[experimental] Ti0.5Zr0.3Nb0.1Ta0.1 (β): Young's modulus = 44 GPa
[experimental] Nd (dhcp): Young's modulus = 42.3 GPa
[experimental] BaFe12O19 (isotropic material, 298 K): Young's modulus = 152 GPa
[experimental] Al (99.4% purity): Young's modulus = 68.948 GPa
[experimental] Si (film, LPCVD polysilicon, standard deposition): Young's modulus = 192 GPa
[experimental] Mg (minimum over directions, along 53.3 deg from c): Young's modulus = 42.86 GPa
[experimental] Cr (bcc): Young's modulus = 298 GPa
[experimental] KAl2(AlSi3O10)(OH)2 (muscovite, perpendicular to basal plane, along c): Young's modulus = 48 GPa
[experimental] AlCrSiTiVN5 (film, nominal equimolar metals): Young's modulus = 300 GPa
[experimental] SiC (whisker): Young's modulus = 483 GPa
[experimental] Cu6Sn5 (η): Young's modulus = 113 GPa
[experimental] Zn (annealed, 293 K): Young's modulus = 92 GPa
[experimental] BaTiO3 (ceramic, piezoelectric ceramic, density 5.5 g/cm3): Young's modulus = 110 GPa
[experimental] Ni (polycrystal, commercial purity, 99.4% Ni): Young's modulus = 207 GPa
[experimental] MgO (ceramic, typical value, 298 K): Young's modulus = 315 GPa
[experimental] Ag (298 K): Young's modulus = 75.8 GPa
[experimental] Gd: Young's modulus = 56.2 GPa
[experimental] Au (isotropic aggregate, 293 K): Young's modulus = 77.9 GPa
[experimental] Si (p-type, 7.8 ohm cm, along [111], 298 K): Young's modulus = 187 GPa
[experimental] Cu (fcc, commercial purity): Young's modulus = 124 GPa
[experimental] SiO2 (amorphous, fused silica, fibre, 298 K): Young's modulus = 69 GPa
[experimental] As2S3 (amorphous): Young's modulus = 15.8 GPa
[experimental] Ru (P63/mmc, hcp): Young's modulus = 440 GPa
[experimental] CuAu (polycrystal, fcc): Young's modulus = 102.97 GPa
[experimental] TiN: Young's modulus = 345 GPa
[experimental] Pb (polycrystal, annealed, commercial purity): Young's modulus = 16 GPa
[experimental] Al (polycrystal, value given for Al and Al alloys, 298 K): Young's modulus = 72.5 GPa
[experimental] Al2O3 (polycrystal, α, 20 um diameter fibre, tensile modulus): Young's modulus = 382 GPa
[experimental] Sb (polycrystal): Young's modulus = 77.911 GPa
[experimental] V (bcc, 294 K): Young's modulus = 138 GPa
[experimental] Al2O3 (approximate value): Young's modulus = 400 GPa
[experimental] C (Fd-3m, diamond, natural diamond): Young's modulus = 1200 GPa